Experiments find that (Ta0.99Nb0.01Se4)2I (near the Peierls transition temperature range (260 K)) has an elastic constant C44 of 1.4 GPa.